[measured] Ag2In2GeS6 (monoclinic): unit cell = b = 7.21 Å
[measured] MoF3 (R-3c, VF3 type): unit cell = a = 5.21 Å, c = 14.41 Å
[measured] Cu0.54Sc1.02Sn1.1S4 (cubic): unit cell = a = 10.42 Å
[measured] La6WO12 (cubic): unit cell = a = 11.18 Å
[measured] Sn (I41/amd, βSn, Sn phase in Ni-P-Sn sample annealed at 200 °C): unit cell = a = 5.83 Å
[measured] VO2 (P42/mnm, rutile type): unit cell = a = 4.55 Å, c = 2.87 Å
[measured] U2N2S (P-3m1, Ce2O2S type): unit cell = a = 3.82 Å, c = 6.61 Å
[measured] Al0.9989Cd0.0011 (Fm-3m, fcc (A1), solid solution at solubility limit): unit cell = a = 4.05 Å
[measured] ZrS3 (monoclinic): unit cell = b = 3.6 Å
[measured] SiO2 (coesite, B-doped, about 75 ppmw B, 298 K): unit cell = a = 7.13 Å, b = 12.39 Å, c = 7.18 Å
[measured] HgTe (F-43m, zincblende, 77 K): unit cell = a = 6.46 Å
[measured] VO2 (monoclinic): unit cell = a = 5.74 Å, b = 4.52 Å, c = 5.38 Å